## Ti (P63/mmc, hcp, for Ti-Ti, 293 K)
Experimental results
bond length: 2.9 Å